Laboratory data

[measured] AlN (film, 37.7 nm film, 83% N2/Ar, interface resistance separated): thermal conductivity = 3.63 W/(m K)